Reported measurements

Al2O3 (R-3c, ceramic, α, 99.9% pure, 3.96 g/cm3, grain size 1-6 um) | measured | density 3.96 g/cm³
B (powder, H-154 (hexagonal)) | measured | density 2.33 g/cm³
BaCl2(H2O)2 (P21/c, monoclinic) | measured | density 3.097 g/cm³
CoF2 | measured | density 4.43 g/cm³
LiAlSiO4 (eucryptite, given as specific gravity) | measured | density 2.67 g/cm³
Mg2C3 (β, monoclinic) | measured | density 2.58 g/cm³
Al2Th3 (P4/mbm, powder, tetragonal, X-ray density) | measured | density 9.02 g/cm³
Pt0.848Ir0.152 | measured | density 21.57 g/cm³
NaAl(SO4)2(H2O)6 (P21/c, tamarugite, measured specific gravity) | measured | density 2.06 g/cm³
Si3N4 (amorphous, film, deposited at 380 C, contains hydrogen (Si-H 12-16%, N-H 2-7%)) | measured | density 2.8 g/cm³
Fe3O4 (Fd-3m, magnetite, relative density of mineral) | measured | density 5.18 g/cm³
Fe (initial density of shock-compression sample) | measured | density 7.84 g/cm³
MnSO4(H2O)5 (P-1, jokokuite) | measured | density 2.094 g/cm³
Mg2SiO4 (orthorhombic) | measured | density 3.22 g/cm³
Zn(OH)2 | measured | density 3.082 g/cm³
MgCaAl(PO4)2(OH)(H2O)4 (overite, orthorhombic) | measured | density 2.48 g/cm³